According to lab measurements, K2CaCo(NO2)6 has a unit cell of a = 10.19 Å.
According to lab measurements, UIr3 (Pm-3m, Cu3Au type) has a unit cell of a = 4.023 Å.
According to lab measurements, Fe4.67(SO4)6(OH)2(H2O)20 (powder, ferricopiapite) has a unit cell of a = 7.387 Å, b = 18.362 Å, c = 7.329 Å.
In the laboratory, CaZrO3 (orthorhombic perovskite (GdFeO3 type)) shows a unit cell of a = 5.591 Å, b = 5.762 Å, c = 8.017 Å.
In the laboratory, BaZrSi3O9 (P-6c2, bazirite, synthetic) shows a unit cell of a = 6.755 Å, c = 9.98 Å.
According to lab measurements, Fe60Al40 (Pm-3m, B2, annealed, ordered, 298 K) has a unit cell of a = 2.9 Å.
According to lab measurements, Fe (cubic, 295 K) has a unit cell of a = 2.866 Å.
In the laboratory, ZnCO3 (R-3c, smithsonite) shows a unit cell of a = 4.66 Å, c = 15.02 Å.
According to lab measurements, Rb2Sn3S7(H2O)2 (orthorhombic) has a unit cell of a = 3.699 Å, b = 25.882 Å, c = 17.172 Å.
According to lab measurements, Y0.70Th0.30B6 (cubic) has a unit cell of a = 4.102 Å.
According to lab measurements, K has a unit cell of a = 5.333 Å.
In the laboratory, AgCrSe2 (R3m) shows a unit cell of a = 3.691 Å, c = 21.22 Å.
According to lab measurements, CeAl (CeAl type, oC16) has a unit cell of a = 9.27 Å, b = 7.68 Å, c = 5.76 Å.
According to lab measurements, Ba7.98Ga15.92Ge0.03Sn30.08 (I-43m, type-VIII clathrate, n-type, Sn flux, 300 K) has a unit cell of a = 11.599 Å.
In the laboratory, La2Co14B (P42/mnm, tetragonal, 298 K) shows a unit cell of a = 8.67 Å.
According to lab measurements, Ba2PbPuO6 (perovskite) has a unit cell of a = 8.58 Å.
In the laboratory, SrCuO2 (film, tetragonal, epitaxial on SrTiO3(001), grown at 700 °C) shows a unit cell of c = 3.45 Å.
According to lab measurements, CdGa3CrS7 (tetragonal) has a unit cell of a = 9.3 Å, c = 6 Å.
In the laboratory, Sn (Fd-3m, α (diamond cubic)) shows a unit cell of a = 6.483 Å.
In the laboratory, NiTa2O6 (P42/mnm, trirutile) shows a unit cell of a = 4.7 Å, c = 9.1 Å.
In the laboratory, Cu26V2Sn6S32 (polycrystal, cubic, hot-pressed sintered compact) shows a unit cell of a = 10.812 Å.
According to lab measurements, Ti3Sb (Pm-3n, Cr3Si type (A15)) has a unit cell of a = 5.219 Å.
In the laboratory, MgFe2O4 (Fd-3m, magnesioferrite, cubic spinel) shows a unit cell of a = 8.375 Å.
In the laboratory, PbMg(CO3)2 (R32, hexagonal axes) shows a unit cell of a = 4.924 Å, c = 16.56 Å.